Reported measurements

Experiments find that Fe2TiO5 (powder, monoclinic, most probable of distribution, prepared at 750 °C for 20 h in chlorine, possible Cl substitution, for Fe, 298 K) has a hyperfine field of 32 T. Experiment gives Fe2O3 (R-3c, powder, hematite, in milled and annealed mixture with perovskite, for Fe, 298 K) a hyperfine field of 51.1 T. Experiment gives FeOOH (Pnma, goethite, very high crystallinity, for Fe, 4 K) a hyperfine field of 50.7 T. Experiment gives PrCo2Si2 (for Pr) a hyperfine field of 319 T. Experiments find that Y2Fe14B (8j1 site, for Fe, 298 K) has a hyperfine field of 26.2 T. Experiment gives Fe2O3 (R-3c, hematite, natural iron ore, for Fe, 80 K) a hyperfine field of 54.2 T. Experiment gives Fe2O3 (R-3c, powder, hematite, mixed with ZnO, heated 490 C for 2 h, for Fe, 298 K) a hyperfine field of 51.46 T. Experiment gives Sr2FeReO6 (powder, mean of magnetic component, for Fe, 298 K) a hyperfine field of 43.7 T. Experiments find that Fe4SiO5(OH)4 (cronstedtite, tetrahedral Fe3+ site, for Fe, 4 K) has a hyperfine field of 40.6 T. Experiment gives Fe1.9Sn0.1O3 (γ, for Fe, 298 K) a hyperfine field of 48.8 T. Experiment gives Fe0.65Ni0.35 (fcc, mean of hyperfine field distribution, disordered alloy, for Fe) a hyperfine field of 23.9 T. Experiments find that Fe2O3 (R-3c, hematite, antiferromagnetic phase, for Fe, 77 K) has a hyperfine field of 54.2 T.